Values from experiment

According to lab measurements, SiO2 (at 589 nm, low tridymite (orthorhombic), greatest principal value) has a refractive index of 1.473.
In the laboratory, Cs2S2O6 (P6322, at 589 nm, hexagonal K1_2, in the basal plane) shows a refractive index of 1.523.
In the laboratory, MgCl2(H2O)6 (C2/m, at 589 nm, bischofite, least principal value, 298 K) shows a refractive index of 1.495.
According to lab measurements, Li2SO4(H2O) (at 365 nm, middle principal value, 298 K) has a refractive index of 1.4926.
In the laboratory, AgCl (long-wavelength limit, n infinity) shows a refractive index of 2.004.
In the laboratory, MnCO3 (R-3c, at 589 nm, rhodochrosite, natural crystal, about 91 mol% MnCO3 with Fe, Mg, Ca, in the basal plane) shows a refractive index of 1.812.
In the laboratory, Na4Ca(SO4)3(H2O)2 (at 589 nm, eugsterite, least principal value) shows a refractive index of 1.492.
In the laboratory, CaAl2Si2O8 (at 589 nm, anorthite, triclinic, middle principal value) shows a refractive index of 1.583.